Values from experiment

According to lab measurements, NaBr (NaCl type, 298 K) has a formation enthalpy of -86 kcal/mol.
According to lab measurements, InBr3 (298 K) has a formation enthalpy of -98.2 kcal/mol.